[measured] KAlSi3O8 (microcline, 298 K): elastic constant C66 = 36 GPa
[measured] Co2SiO4 (olivine, 298 K): elastic constant C66 = 64.8 GPa
[measured] LiTaO3: elastic constant C66 = 98 GPa
[measured] CaMoO4: elastic constant C66 = 46.07 GPa
[measured] Sb (298 K): elastic constant C66 = 34.2 GPa
[measured] Li2B4O7 (tetragonal): elastic constant C66 = 46.4 GPa
[measured] La3Ga5SiO14 (P321, langasite, 1224 K): elastic constant C66 = 38 GPa
[measured] PbMg0.2233Nb0.4467Ti0.33O3 (domain-engineered multidomain, (001) cut, macroscopic 4mm, 298 K): elastic constant C66 = 66 GPa
[measured] Si3N4 (298 K): elastic constant C66 = 119 GPa
[measured] (NH4)2SO4 (293 K): elastic constant C66 = 9.74 GPa
[measured] LiNbO3: elastic constant C66 = 72.8 GPa
[measured] FeSiO3 (ferrosilite, orthorhombic pyroxene, 298 K): elastic constant C66 = 49 GPa
[measured] MgF2 (tetragonal, 298 K): elastic constant C66 = 97.8 GPa
[measured] AlN (P63mc, wurtzite, 300 K): elastic constant C66 = 135 GPa
[measured] (NH4)2BeF4 (200 K): elastic constant C66 = 9.89 GPa
[measured] Sn (white tin, 288 K): elastic constant C66 = 23.36 GPa
[measured] U (orthorhombic, adiabatic, 298 K): elastic constant C66 = 74.3 GPa
[measured] H2O (ice (hexagonal)): elastic constant C66 = 3.4 GPa
[measured] FeGe2 (tetragonal, 293 K): elastic constant C66 = 88.7 GPa
[measured] DyVO4 (I41/amd, tetragonal I4_1/amd, 298 K): elastic constant C66 = 15 GPa
[measured] Tl (P63/mmc, hcp, 300 K): elastic constant C66 = 2.7 GPa
[measured] BaSO4 (barite, 298 K): elastic constant C66 = 26.9 GPa
[measured] SiO2 (P3121, α-quartz, constant electric field, 298 K): elastic constant C66 = 40.5 GPa
[measured] Ba2NaNb5O15 (orthorhombic): elastic constant C66 = 76 GPa
[measured] KAl3Si3O10(OH)2 (muscovite, 298 K): elastic constant C66 = 72.4 GPa
[measured] BeO (hexagonal): elastic constant C66 = 152 GPa
[measured] Mg1.82Fe0.18SiO4 (olivine, 298 K): elastic constant C66 = 78.1 GPa
[measured] C (P63/mmc, graphite, derived from (c11-c12)/2): elastic constant C66 = 440 GPa
[measured] PbMoO4 (I41/a, 298 K): elastic constant C66 = 33.7 GPa
[measured] MgSO4(H2O)7 (orthorhombic, 298 K): elastic constant C66 = 9 GPa
[measured] U (α, 298 K): elastic constant C66 = 74.33 GPa
[measured] Sn (tetragonal, adiabatic, 298 K): elastic constant C66 = 22.7 GPa